Laboratory data

| compound | breakdown field [MV/cm], experimental |
|---|---|
| NaBr (at 1060 nm, optical breakdown, 30 ps Nd:YAG laser pulses) | 5.67 |
| SiO2 | 3 |
| BN (bulk material) | 0.32 |
| Al2O3 (typical commercial dielectric, 293 K) | 0.06 |
| SiC | 3.5 |
| AlN (film, partially amorphous (about 30%), grown at 325 C on SiC, MIS capacitor, forward gate bias) | 6.8 |
| SiO2 (amorphous, film, CVD from TEOS at 700 °C) | 10 |
| Al2O3 (amorphous, film, plasma ALD at room temperature, largely amorphous, about 8 at.% C and 3 at.% N impurities) | 7.5 |
| Al2O3 (99.9% pure) | 0.091 |
| Hf0.5Zr0.5O2 (film, 10 nm sputtered ferroelectric film, crystallized at 700 C, TaN electrodes) | 4.1 |
| SiC (P63mc, 6H) | 3.2 |
| LiF (288 K) | 3.11 |